{"formula": "BaTi0.3Ga0.35Nb0.35O3 (ceramic, microwave frequency)", "source": "lab-measured", "static permittivity": 47}
{"formula": "GaAs (at 10 GHz, 298 K)", "source": "lab-measured", "static permittivity": 13}
{"formula": "(Ba0.95Sr0.05)4(Sm0.8Nd0.2)9.33Ti18O54 (ceramic, microwave frequency)", "source": "lab-measured", "static permittivity": 80.2}
{"formula": "SiO2 (quartz, along c, 298 K)", "source": "lab-measured", "static permittivity": 4.49}
{"formula": "Al2O3 (R-3c, sapphire, microwave, about 10 GHz, in the basal plane)", "source": "lab-measured", "static permittivity": 9.4}
{"formula": "CaTiO3 (ceramic, at 50 Hz, zero-bias value)", "source": "lab-measured", "static permittivity": 187}
{"formula": "Ba2ScNbO6 (ceramic, microwave)", "source": "lab-measured", "static permittivity": 35.7}
{"formula": "CaSO4 (Cmcm, anhydrite, electromagnetic well-logging value)", "source": "lab-measured", "static permittivity": 6.3}
{"formula": "GaAs (high resistivity, typical value)", "source": "lab-measured", "static permittivity": 12.9}
{"formula": "Ca0.5Li0.2Nd0.2333La0.0333TiO3 (ceramic, at microwave (GHz) frequency)", "source": "lab-measured", "static permittivity": 123}
{"formula": "Ba3.75Nd9.5Ti18O54 (ceramic, at microwave frequencies, near theoretical density)", "source": "lab-measured", "static permittivity": 89}
{"formula": "BaTiO3 (tetragonal, constant stress, poled multidomain, 90° domain size 60 um, along [111], 298 K)", "source": "lab-measured", "static permittivity": 1959}
{"formula": "CrNbO4 (ceramic, at 4 GHz)", "source": "lab-measured", "static permittivity": 22}
{"formula": "SrTiO3 (microwave)", "source": "lab-measured", "static permittivity": 300}
{"formula": "LiNbO3 (trigonal, constant strain (clamped), in the basal plane)", "source": "lab-measured", "static permittivity": 44}
{"formula": "RbCl (at 5 K or lower, 5 K)", "source": "lab-measured", "static permittivity": 4.53}